{"formula": "HfN", "source": "experimental", "Vickers hardness [kgf/mm²]": 2000}
{"formula": "Th3Rh4", "source": "experimental", "Vickers hardness [kgf/mm²]": 155}
{"formula": "Pt (fcc, 298 K)", "source": "experimental", "Vickers hardness [kgf/mm²]": 45}
{"formula": "VC", "source": "experimental", "Vickers hardness [kgf/mm²]": 2600}
{"formula": "Co32Cr28Ni32.94Al4.06Ti3 (Fm-3m, polycrystal, fcc, microhardness)", "source": "experimental", "Vickers hardness [kgf/mm²]": 313}
{"formula": "SiC (ceramic, pressure sintered)", "source": "experimental", "Vickers hardness [kgf/mm²]": 2800}
{"formula": "Cr (300 K)", "source": "experimental", "Vickers hardness [kgf/mm²]": 135}
{"formula": "Al2O3 (298 K)", "source": "experimental", "Vickers hardness [kgf/mm²]": 1800}
{"formula": "Os (polycrystal, wrought and annealed)", "source": "experimental", "Vickers hardness [kgf/mm²]": 350}
{"formula": "Fe0.877Si0.123 (6.6 wt% Si, cooled at 10 C/h from 1200 C)", "source": "experimental", "Vickers hardness [kgf/mm²]": 280}
{"formula": "WC (298 K)", "source": "experimental", "Vickers hardness [kgf/mm²]": 2100}
{"formula": "W ((111) face, 300 g load, grown on a Pintsch wire)", "source": "experimental", "Vickers hardness [kgf/mm²]": 394}
{"formula": "Pt0.686Pd0.314 (annealed)", "source": "experimental", "Vickers hardness [kgf/mm²]": 110}
{"formula": "Cr3C2 (approximate, bulk or coating)", "source": "experimental", "Vickers hardness [kgf/mm²]": 1300}
{"formula": "TiN (HV10, 10 kgf load)", "source": "experimental", "Vickers hardness [kgf/mm²]": 2450}
{"formula": "Nb (polycrystal, bcc, 99.9 wt% pure, recrystallized)", "source": "experimental", "Vickers hardness [kgf/mm²]": 115}
{"formula": "Zr (HV10)", "source": "experimental", "Vickers hardness [kgf/mm²]": 140}
{"formula": "Al (polycrystal, annealed bulk)", "source": "experimental", "Vickers hardness [kgf/mm²]": 15}
{"formula": "MoC", "source": "experimental", "Vickers hardness [kgf/mm²]": 1500}
{"formula": "AlN (film, ion-plated coating, 2-8 um thick)", "source": "experimental", "Vickers hardness [kgf/mm²]": 1400}
{"formula": "ZrC", "source": "experimental", "Vickers hardness [kgf/mm²]": 2890}
{"formula": "Pr (298 K)", "source": "experimental", "Vickers hardness [kgf/mm²]": 45}
{"formula": "Cr3Si", "source": "experimental", "Vickers hardness [kgf/mm²]": 1005}
{"formula": "MnO (673 K)", "source": "experimental", "Vickers hardness [kgf/mm²]": 120}